Measured properties

Experiment gives KB5O8(H2O)4 (orthorhombic, d31, at 0.5 um) a second-harmonic coefficient of 0.04 pm/V.
Experiment gives AlPO4 (at 1058.2 nm, trigonal, d11) a second-harmonic coefficient of 0.41 pm/V.
Experiments find that K3Li2Nb5O15 (at 800 nm, d31, nominal composition) has a second-harmonic coefficient of 11.8 pm/V.
Experiments find that Te (at 10600 nm, d11) has a second-harmonic coefficient of 598 pm/V.
Experiment gives BaMgF4 (at 1064 nm, d32) a second-harmonic coefficient of 0.042 pm/V.
Experiment gives LiNbO3 (at 1064 nm, d33, absolute value, 5 mol% MgO-doped) a second-harmonic coefficient of 25 pm/V.
Experiment gives LiNbO3 (at 1064 nm, d22, congruent melt, Li/Nb = 0.946) a second-harmonic coefficient of 2.3 pm/V.
Experiment gives K3Li2Nb5O15 (at 800 nm, d31) a second-harmonic coefficient of 11.8 pm/V.
Experiment gives BaTiO3 (at 1064 nm, tetragonal, class 4mm, d15) a second-harmonic coefficient of 17 pm/V.
Experiment gives LiIO3 (at 1060 nm, d15) a second-harmonic coefficient of 5.53 pm/V.
Experiments find that BaTiO3 (d31, bulk, approximate) has a second-harmonic coefficient of 15.7 pm/V.
Experiments find that AgGaSe2 (I-42d, chalcopyrite, d14, relative to GaAs d14 = 90 pm/V) has a second-harmonic coefficient of 33.2 pm/V.